Values from experiment

## KAl3Si3O10(OH)2 (muscovite, 298 K)
Experimental results
formation enthalpy: -5968 kJ/mol

## As2O3 (monoclinic (claudetite), 298 K)
Experimental results
formation enthalpy: -654.8 kJ/mol

## Mg2SiO4 (forsterite, 298 K)
Experimental results
formation enthalpy: -2176.9 kJ/mol

## WBr2O2
Experimental results
formation enthalpy: -710.4 kJ/mol

## Rb2O (Fm-3m, antifluorite, 298 K)
Experimental results
formation enthalpy: -330 kJ/mol

## Zn3Sb2 (298 K)
Experimental results
formation enthalpy: -30.5 kJ/mol

## Ca2Mg5Si8O22(OH)2 (tremolite, 298.15 K)
Experimental results
formation enthalpy: -12355 kJ/mol

## Re2O7 (298 K)
Experimental results
formation enthalpy: -1272.8 kJ/mol

## Ba2U2O7 (298.15 K)
Experimental results
formation enthalpy: -3740 kJ/mol

## U4O9 (phase stable below 348 K, 298.15 K)
Experimental results
formation enthalpy: -4512 kJ/mol

## ZnSe (cubic)
Experimental results
formation enthalpy: -168 kJ/mol

## CuH (standard heat of formation, 298 K)
Experimental results
formation enthalpy: 21 kJ/mol

## SnO (romarchite)
Experimental results
formation enthalpy: -285.9 kJ/mol

## C60 (298 K)
Experimental results
formation enthalpy: 2327 kJ/mol

## LiH (Fm-3m, NaCl type, 298 K)
Experimental results
formation enthalpy: -91.2 kJ/mol

## MgO (macrocrystalline, 298 K)
Experimental results
formation enthalpy: -601.7 kJ/mol

## ZrB2 (298 K)
Experimental results
formation enthalpy: -322.59 kJ/mol

## Ti3O5 (298 K)
Experimental results
formation enthalpy: -2459.4 kJ/mol

## BaI2 (Pnma, PbCl2 type)
Experimental results
formation enthalpy: -605 kJ/mol

## ErBr3 (hexagonal)
Experimental results
formation enthalpy: -781 kJ/mol

## AlN (hexagonal)
Experimental results
formation enthalpy: -318.6 kJ/mol

## V8O15 (298 K)
Experimental results
formation enthalpy: -5526.2 kJ/mol

## BaO2 (298 K)
Experimental results
formation enthalpy: -630.1 kJ/mol

## Ni3Si2 (orthorhombic, 298 K)
Experimental results
formation enthalpy: -224 kJ/mol

## MnSeO3(H2O)2 (298.15 K)
Experimental results
formation enthalpy: -1280.7 kJ/mol

## Th3Si5 (298 K)
Experimental results
formation enthalpy: -477.6 kJ/mol

## K2PtCl6 (298 K)
Experimental results
formation enthalpy: -1259 kJ/mol

## TaS2 (hexagonal, 298 K)
Experimental results
formation enthalpy: -354 kJ/mol

## Mg2Ge (298 K)
Experimental results
formation enthalpy: -108.8 kJ/mol

## MnTiO3 (R-3, pyrophanite, 298.15 K)
Experimental results
formation enthalpy: -1358.6 kJ/mol

## Ba(ClO4)2 (298.15 K)
Experimental results
formation enthalpy: -800 kJ/mol

## Al2Te3
Experimental results
formation enthalpy: -319 kJ/mol